Values from experiment

MnCl2 was studied experimentally, and its formation enthalpy equals -112 kcal/mol.
As measured, GeF2 (298 K) is found to have a formation enthalpy of -157.35 kcal/mol.
As measured, SbI3 (298 K) is found to have a formation enthalpy of -23 kcal/mol.
VCl3 (298 K) was studied experimentally, and its formation enthalpy equals -137 kcal/mol.
As measured, HfB2 (298 K) is found to have a formation enthalpy of -85.6 kcal/mol.
AlBr3 (298 K) was studied experimentally, and its formation enthalpy equals -122.16 kcal/mol.
As measured, Nb2O5 (298 K) is found to have a formation enthalpy of -463.2 kcal/mol.
As measured, Mg3N2 (298.15 K) is found to have a formation enthalpy of -110.24 kcal/mol.
KCNS (298 K) was studied experimentally, and its formation enthalpy equals -47 kcal/mol.
As measured, TaFe2 (298 K) is found to have a formation enthalpy of -13.8 kcal/mol.
PtBr4 (298 K) was studied experimentally, and its formation enthalpy equals -41.3 kcal/mol.
As measured, ScCl3 (298 K) is found to have a formation enthalpy of -220.8 kcal/mol.
K2SO3 (298 K) was studied experimentally, and its formation enthalpy equals -266.9 kcal/mol.
As measured, CdTe (ZnS type, 298 K) is found to have a formation enthalpy of -24.33 kcal/mol.
CaSiO3 (298 K) was studied experimentally, and its formation enthalpy equals -382.9 kcal/mol.
As measured, NiO (NaCl type, 298 K) is found to have a formation enthalpy of -58.4 kcal/mol.
As measured, MoO3 is found to have a formation enthalpy of -180 kcal/mol.
B2O3 (crystalline, 298.15 K) was studied experimentally, and its formation enthalpy equals -304.6 kcal/mol.
LiI(H2O)3 (298 K) was studied experimentally, and its formation enthalpy equals -285.02 kcal/mol.
As measured, Na3PO4 (298 K) is found to have a formation enthalpy of -460 kcal/mol.
As measured, K2S3O6 is found to have a formation enthalpy of -405.85 kcal/mol.
PbS2O3 was studied experimentally, and its formation enthalpy equals -145.6 kcal/mol.
GdCl3 (298 K) was studied experimentally, and its formation enthalpy equals -245.5 kcal/mol.
KH was studied experimentally, and its formation enthalpy equals -15.16 kcal/mol.
Zr2Si (I4/mcm, CuAl2 type, 298 K) was studied experimentally, and its formation enthalpy equals -50 kcal/mol.
As measured, Mn3C (298 K) is found to have a formation enthalpy of -3.6 kcal/mol.
Co (β, fcc, relative to hexagonal α-Co, 298 K) was studied experimentally, and its formation enthalpy equals 0.11 kcal/mol.
As measured, NiF2 (P42/mnm, rutile, 298 K) is found to have a formation enthalpy of -157 kcal/mol.
YbCl2 (298 K) was studied experimentally, and its formation enthalpy equals -191.1 kcal/mol.
As measured, Ni3Sn (MgCd3 type, 298 K) is found to have a formation enthalpy of -24.6 kcal/mol.
As measured, Cd(CN)2 (298 K) is found to have a formation enthalpy of 38.8 kcal/mol.
As measured, VC0.88 (Fm-3m, NaCl type, 298 K) is found to have a formation enthalpy of -24.35 kcal/mol.